Values from experiment

| compound | optical gap [eV], measured |
|---|---|
| B (R-3m, β-rhombohedral, approximate, optical absorption edge, 300 K) | 1.53 |
| CuI (approximate one-photon absorption edge, 298 K) | 3.1 |
| FeVO4 | 2.1 |
| C (amorphous, film, tetrahedral amorphous carbon (ta-C), E04 gap, photon energy at absorption coefficient 1e4 cm-1; undoped, UV-visible spectrophotometry) | 1.82 |
| Si (amorphous, approximate, unhydrogenated) | 1.2 |
| LiNbO3 | 3.2 |
| BaTiO3 (P4mm, tetragonal perovskite, light polarized perpendicular to c, in the basal plane, 298 K) | 3.27 |
| InAs (direct, 300 K) | 0.36 |
| CdTe (film, hexagonal, SILAR-grown polycrystalline film, 272 nm thick, grain size about 22 nm) | 1.41 |
| CeOs2Al10 (c-f hybridization gap, from shoulder or peak in optical conductivity, approximate, polarized optical reflectivity, 10 K) | 0.04 |
| Ag3CuS2 (I41/amd, jalpaite, I41/amd, optical reflectance) | 1.05 |
| Hg0.835Cd0.165Te (n-type, effective donors 4e16 cm-3, Burstein-Moss shifted above fundamental gap, infrared transmission, 250 K) | 0.13 |
| NaNbO3 (Pbcm, powder, orthorhombic, polymerised gel synthesis, UV-visible absorption) | 3.45 |
| CaS (powder, lowest band-edge excitation peak, Mn-doped phosphor, photoluminescence excitation) | 4.4 |
| B0.16C0.23H0.61 (amorphous, film, plasma-deposited a-B:C:H, Tauc fit of absorption) | 3.6 |
| CeO2 (onset of long-wave absorption edge, optical absorption, 298 K) | 3.16 |